Values from experiment

According to lab measurements, BaZnFe17O27 (W-type) has a Curie temperature of 430 °C.
According to lab measurements, Ni0.8Zn0.2Fe2O4 (ceramic, spinel) has a Curie temperature of 400 °C.
In the laboratory, Fe62Nb8B30 (amorphous, bulk metallic glass) shows a Curie temperature of 245 °C.
In the laboratory, Fe (powder, pressed carbonyl iron powder) shows a Curie temperature of 770 °C.
According to lab measurements, MnAg5Al (approximate composition and value) has a Curie temperature of 360 °C.
In the laboratory, Fe0.879Si0.121 (polycrystal, Fe-6.5 wt% Si, rapidly quenched ribbon) shows a Curie temperature of 700 °C.
According to lab measurements, Ni50.0Mn28.9Ga21.1 has a Curie temperature of 94 °C.
In the laboratory, Fe3O4 (magnetite, inverse spinel) shows a Curie temperature of 578 °C.
According to lab measurements, Ca4Fe14O25 (R3c, structure I, hexagonal R3c, stabilised by small substitutions) has a Curie temperature of 150 °C.
In the laboratory, MnAlGe (tetragonal) shows a Curie temperature of 245 °C.
In the laboratory, CrTe shows a Curie temperature of 58 °C.
According to lab measurements, Fe3C has a Curie temperature of 200 °C.
According to lab measurements, Ni0.83Co0.17 has a Curie temperature of 554.4 °C.
In the laboratory, NiFe2O4 (approximate value) shows a Curie temperature of 600 °C.
In the laboratory, Ni0.776Fe0.224 (78.5 wt% Ni, quenched from 600 C) shows a Curie temperature of 600 °C.
According to lab measurements, Ni0.973Sn0.027 has a Curie temperature of 234 °C.